| composition | spontaneous polarisation [μC/cm²], experimental |
|---|---|
| BaTiO3 (tetragonal perovskite, 298 K) | 26 |
| PbTiO3 (298 K) | 81 |
| LiNbO3 (ferroelectric, trigonal, approximate, along c, 298 K) | 70 |
| BaTiO3 (tetragonal, approximate, along c) | 26 |
| BaTiO3 (tetragonal, saturation polarisation, 298 K) | 26 |
| CoCr2O4 (Fd-3m) | 0.0006 |
| PbZr0.6Ti0.4O3 (film, perovskite, saturation polarisation, sputtered film) | 26.1 |
| BiMnO3 (ceramic, bulk pellet, 220 K) | 0.25 |
| Ba0.27Sr0.73Nb2O6 (300 K) | 17 |
| HoMnO3 | 5.6 |
| YbFeO3 (film, hexagonal, phase between 225 and 470 K) | 4 |
| Ca2B6O11(H2O)5 (203 K) | 0.65 |
| SbSI | 20 |
| BaTiO3 (tetragonal perovskite, saturation polarisation at high field, 296 K) | 26 |
| LiVCuO4 (approximate maximum, spin-spiral induced) | 0.004 |
| PbTiO3 (298 K) | 75 |
| Pb2KNb5O15 (293 K) | 28 |
| Li(N2H5)SO4 (along [001]) | 0.3 |
| NaH3(SeO3)2 (maximum, above 94 K, along [103]) | 6.5 |
| RbH2PO4 (maximum, far below the Curie point, along c) | 5.6 |
| BaCoF4 (along a) | 8 |
| BaTiO3 (ceramic, approximate, depends on ceramic preparation) | 7 |
| BiFeO3 (remanent, approximate) | 100 |
| HCl (solid) | 3.6 |
| RbHSO4 (along c, 107 K) | 0.65 |
| RbH2PO4 (below Curie temperature) | 5.6 |
| Bi0.5Na0.5TiO3 (film, remanent polarisation) | 8.3 |
| KH2PO4 (orthorhombic) | 4.7 |
| NaNbO3 (73 K) | 12 |
| KH2PO4 (96 K) | 4.8 |
| LiTaO3 (R3c, lithium niobate type, maximum value) | 50 |
| BaTiO3 (perovskite, maximum value) | 25 |